Task: give the experimental result for Co70.5Fe4.5Si10B15 (amorphous).
Answer: saturation magnetisation 0.85 T

Task: give the experimental result for Fe3O4 (inverse spinel, 298 K).
Answer: saturation magnetisation 0.6 T

Task: give the experimental result for Y3Fe5O12 (ceramic, 0.2% Ca added).
Answer: saturation magnetisation 0.17 T

Q: What saturation magnetisation has been measured for CrO2 (film, 298 K)?
A: 0.548 T.